Experimental results

- CoAl2O4 (Fd-3m, spinel): density (measured) 4.44 g/cm³
- YVSe2O8 (orthorhombic, space group Amb2 setting): density (measured) 4.571 g/cm³
- SiO2 (β-quartz, 846 K): density (measured) 2.52 g/cm³
- H2O (Fd-3m, ice Ic, 78 K): density (measured) 0.931 g/cm³
- CaHAsO4(H2O) (haidingerite, artificial): density (measured) 2.962 g/cm³
- CsI (Pm-3m, CsCl type, X-ray density): density (measured) 4.529 g/cm³
- Se (printed as specific gravity): density (measured) 4.81 g/cm³
- Mn (bcc, 293 K): density (measured) 7.43 g/cm³
- PbSe (Fm-3m, cubic): density (measured) 8.269 g/cm³
- TiC (theoretical density): density (measured) 4.92 g/cm³
- Fe3O4 (Fd-3m, magnetite, from specific gravity): density (measured) 5.18 g/cm³
- NaMg3Al6(BO3)3Si6O18(OH)4 (dravite, mineral specific gravity): density (measured) 3.09 g/cm³
- NdFeO3 (Pnma, X-ray density): density (measured) 6.96 g/cm³
- NaAlSi3O8 (albite, peristerite variety): density (measured) 2.62 g/cm³
- KAl3(SO4)2(OH)6 (R3m, alunite, 298 K): density (measured) 2.822 g/cm³
- H2O (Cmc21, ice XI, 5 K): density (measured) 0.934 g/cm³